compound & method & defect level above the valence band [meV] \\
\hline
Hg0.63Cd0.37Te (film, acceptor, for Hg vacancy, 4.2 K) & experiment & 10.6 \\
GaN (acceptor, activation energy, for Mg) & experiment & 270 \\
SiC (F-43m, zincblende, acceptor, C site, for B) & experiment & 735 \\
Ge (acceptor, approximate value, for Ga) & experiment & 11 \\
SiC (4H, acceptor, average, for Al) & experiment & 220 \\
Ge (acceptor, substitutional, at liquid-helium temperature, for B) & experiment & 10.6 \\
ZnO (deep acceptor, from zero-phonon energy via Huang-Rhys analysis, for Na) & experiment & 580 \\
GaAs (shallow acceptor, for Si, 5 K) & experiment & 34.5 \\
InSb (acceptor, thermal activation energy, Na 5.8e14 cm-3, 52% compensated, after X-irradiation at 77 K, for Ge) & experiment & 9.2 \\
GaN (film, acceptor, from donor-acceptor pair band, for Mg, 9 K) & experiment & 265 \\
Ge (Ag0 level, for Ag) & experiment & 130 \\
SiC (P63mc, 6H, acceptor, c-site, for Al, 4 K) & experiment & 249 \\
ZnO (film, acceptor, P-implanted, annealed at 1000 C, from thermal quenching of acceptor peak, for P) & experiment & 125 \\
CdTe (acceptor, Te site, for As) & experiment & 92 \\
FeSi2 (Cmce, β, acceptor, Fe site, first of two levels, for Cr) & experiment & 75 \\
GaP (acceptor, Mn3+ (d4), for Mn) & experiment & 400 \\